Experimental results

According to lab measurements, Y2S3 (δ, monoclinic) has a monoclinic angle β of 81.17 °.

In the laboratory, Bi3(FeO4)(MoO4)2 (monoclinic, Fe and Mo ordered) shows a monoclinic angle β of 107.15 °.

According to lab measurements, NaCaAlF6(H2O) (pachnolite) has a monoclinic angle β of 90.4 °.

In the laboratory, Fe3(PO4)2(H2O)8 (vivianite) shows a monoclinic angle β of 102.65 °.

In the laboratory, Na4FeO3 shows a monoclinic angle β of 114 °.

According to lab measurements, Pb2MnTeO6 (monoclinic, room-temperature phase, 298 K) has a monoclinic angle β of 89.931 °.

In the laboratory, Na3HP2O6(H2O)9 shows a monoclinic angle β of 110 °.

In the laboratory, VO(HPO4)(H2O)2 (α) shows a monoclinic angle β of 95.44 °.